Values from experiment

## Al4Fe (body-centred tetragonal AlmFe, metastable phase, m = 4 to 4.4)
Measured results
unit cell: a = 8.84 Å, c = 21.6 Å

## ZnS (F-43m, zincblende)
Measured results
unit cell: a = 5.406 Å

## H3PO4
Measured results
unit cell: a = 11.65 Å, b = 4.84 Å, c = 5.78 Å

## RbCN (rock-salt type (radical centres))
Measured results
unit cell: a = 6.82 Å

## BaRh0.5Nb0.5O3 (Fm-3m, (NH4)3FeF6 type)
Measured results
unit cell: a = 8.17 Å

## As12In16Pd72 (P4/mmm, powder, TlAsPd5 type)
Measured results
unit cell: a = 3.966 Å, c = 6.931 Å

## PbBi2Ta2O9
Measured results
unit cell: c = 25.3 Å

## NbO2 (tetragonal, superstructure cell of rutile type)
Measured results
unit cell: a = 13.71 Å, c = 5.985 Å

## LiGeBO4 (I-4)
Measured results
unit cell: a = 4.501 Å, c = 6.898 Å

## Cd4SiSe6 (α, monoclinic)
Measured results
unit cell: a = 12.827 Å

## MgAg (Pm-3m, CsCl type (B2))
Measured results
unit cell: a = 3.305 Å

## SrTiO3 (Pm-3m, cubic)
Measured results
unit cell: a = 3.899 Å

## Fe(OH)2 (hexagonal)
Measured results
unit cell: a = 3.262 Å, c = 4.596 Å

## Cr2Mo6S8 (triclinic)
Measured results
unit cell: a = 6.58 Å, b = 6.53 Å, c = 6.47 Å

## KMnF3 (perovskite-type)
Measured results
unit cell: a = 4.182 Å

## La2Sr6Na2(PO4)6F2 (P63/m, apatite)
Measured results
unit cell: a = 9.69 Å, c = 7.219 Å

## W (Pm-3n, β (A15, Cr3Si type), varies with preparation method, 298 K)
Measured results
unit cell: a = 5.05 Å

## NaSn5Pb13SbTe20 (polycrystal, cubic)
Measured results
unit cell: a = 6.422 Å

## U3O8 (orthorhombic)
Measured results
unit cell: a = 6.7 Å, b = 11.94 Å, c = 4.14 Å

## TiN (Fm-3m, B1, composition about TiN0.97, 298 K)
Measured results
unit cell: a = 4.24 Å

## ThW12O36 (cubic tungsten bronze)
Measured results
unit cell: a = 3.821 Å

## N2 (P213, α, solid, below about 35 K)
Measured results
unit cell: a = 5.67 Å

## Mn4Y6(SiO4)6(OH)2 (P63/m, apatite)
Measured results
unit cell: a = 9.31 Å, c = 6.65 Å

## Hf2PbC (P63/mmc, M2AX (211 MAX phase))
Measured results
unit cell: c = 14.46 Å